## GaFeO3 (κ)
Measured results
unit cell: b = 8.736 Å, c = 9.377 Å

## U3Si5 (hexagonal)
Measured results
unit cell: a = 3.843 Å, c = 4.069 Å

## LaLu3S6 (monoclinic)
Measured results
unit cell: a = 10.83 Å, b = 11.15 Å, c = 3.92 Å

## Na0.25K0.51Mg2.98Ca0.99Fe1.20Al7.25Si27.50O72(H2O)23.12 (ferrierite, natural sample, analysed composition)
Measured results
unit cell: a = 19.227 Å, b = 14.146 Å, c = 7.503 Å

## NH4SH (P4/nmm, tetragonal, PH4I type)
Measured results
unit cell: a = 6.011 Å, c = 4.009 Å

## Al5(SO4)(PO4)(OH)10(H2O)8 (hotsonite)
Measured results
unit cell: a = 11.23 Å, b = 11.66 Å, c = 10.55 Å

## AlPO4 (powder, AlPO4-25, Acmm setting, Z = 12, 593 K)
Measured results
unit cell: a = 9.449 Å, b = 15.203 Å, c = 8.408 Å

## CaNi5H5.142 (powder, γ)
Measured results
unit cell: a = 9.271 Å, b = 5.281 Å, c = 8.096 Å

## CaAl2Si4O12(H2O)3 (laumontite (leonhardite), partially dehydrated, 12 H2O per cell)
Measured results
unit cell: a = 14.71 Å, b = 13.09 Å, c = 7.46 Å

## BiFeO3 (rhombohedral perovskite, 298 K)
Measured results
unit cell: a = 5.56 Å, c = 13.75 Å

## MgFe(OH)(SO4)2(H2O)7 (botryogen)
Measured results
unit cell: a = 10.526 Å, b = 17.872 Å, c = 7.136 Å

## BiIn2 (P6/mmm, β)
Measured results
unit cell: a = 5.5 Å